Measured properties

composition & method & unit cell \\
\hline
Fe3P (body-centred tetragonal) & experiment & a = 9.11 Å, c = 4.46 Å \\
Al2Si4N6O2 (β) & experiment & a = 7.66 Å \\